By experiment, one obtains for Si (amorphous, film, at 2700 nm) an extinction coefficient of 0.00017.
By experiment, one obtains for Pd (film, at 381 nm) an extinction coefficient of 2.829.
By experiment, one obtains for HfSi2 (film, at 399.9 nm, polycrystalline film) an extinction coefficient of 2.481.
Measurements on Ge (at 1550 nm) yield an extinction coefficient of 0.00567.
Measurements on Co (at 488 nm, in the basal plane) yield an extinction coefficient of 3.3.
By experiment, one obtains for Os (at 8265 nm) an extinction coefficient of 33.6.
By experiment, one obtains for CoSi2 (Fm-3m, at 400 nm, fluorite) an extinction coefficient of 2.28.
By experiment, one obtains for Cr (at 2296 nm) an extinction coefficient of 7.06.